composition & method & unit cell \\
\hline
PbNa4(P3O9)2 & experiment & a = 7.268 Å, b = 8.151 Å, c = 7.851 Å \\
LiBaF3 (perovskite, cubic or pseudocubic cell) & experiment & a = 3.996 Å \\
RbSc(SO4)2 (P321, hexagonal) & experiment & c = 8.254 Å \\
TiCuGe (orthorhombic, Pbnm setting) & experiment & a = 7.25 Å, b = 6.271 Å, c = 3.804 Å \\
Na2Mn5FeAl(PO4)6 (bobfergusonite, cell transformed from P21/n to C2/c setting) & experiment & a = 12.045 Å, b = 12.486 Å, c = 12.773 Å \\
Ni2Ga3 (P-3m1, D5_13) & experiment & a = 4.05 Å, c = 4.89 Å \\
Ga(CN)3 (cubic) & experiment & a = 5.295 Å \\
CdF2 (cF12) & experiment & a = 5.39 Å \\
TlMnCl3 (Pm-3m, G0, cubic perovskite, 297 K) & experiment & a = 5.025 Å \\
DyBa2Cu3O6.28 (tetragonal, annealed under vacuum at 450 C) & experiment & a = 3.866 Å, c = 11.783 Å \\
NiSi2 (Fm-3m, CaF2 type) & experiment & a = 5.393 Å \\
GdF3 (orthorhombic) & experiment & a = 6.57 Å, b = 6.984 Å, c = 4.393 Å \\
LaNdSrCu2O6 (I4/mmm, powder, La2SrCu2O6 type) & experiment & a = 3.854 Å, c = 19.769 Å \\
CsNO2 (Pm-3m, cubic) & experiment & a = 4.389 Å \\
Ba2LaPaO6 (ordered perovskite) & experiment & a = 8.885 Å \\
Mn1.65Fe0.9Co0.45O4 (spinel, solid solution at the cubic-tetragonal composition boundary, 298 K) & experiment & a = 8.47 Å \\
Al (fcc) & experiment & a = 4.032 Å \\
Ta3Si (P42/n, PTi3 type) & experiment & a = 10.193 Å, c = 5.175 Å \\
UAlNi (P-62m, Fe2P type) & experiment & c = 4.088 Å \\
RbPb2Bi3Te7 (orthorhombic) & experiment & a = 4.435 Å, b = 32.71 Å, c = 12.673 Å \\
CaO (Fm-3m, lime, rock-salt) & experiment & a = 4.807 Å \\
Pb10(AsO4)6Cl2 (apatite) & experiment & a = 10.25 Å \\
MgFeCa18H2(PO4)14 (R3c, whitlockite) & experiment & a = 10.33 Å, c = 37.103 Å \\
(NH4)2BeF4 (basic subcell, true cell has doubled c, 298 K) & experiment & c = 5.89 Å \\
MgSr (Pm-3m, CsCl type) & experiment & a = 3.9 Å \\
GdCoGa2 (NdNiGa2 type) & experiment & a = 4.118 Å, b = 17.876 Å, c = 4.001 Å \\
Ga1.4In0.6Se3 (P63mc, wurtzite) & experiment & a = 3.94 Å, c = 6.43 Å \\
Ag3Pb2Sb3S8 (diaphorite, monoclinic) & experiment & b = 17.95 Å \\
VF4 & experiment & a = 5.381 Å, b = 5.17 Å, c = 5.34 Å \\
Th (α, fcc) & experiment & a = 5.084 Å \\
Ni4.77As2 (orcelite) & experiment & a = 6.815 Å, c = 12.498 Å \\
Cs2Ti(O2)Cl4(H2O) (orthorhombic) & experiment & a = 14.65 Å, b = 14.282 Å, c = 10.29 Å \\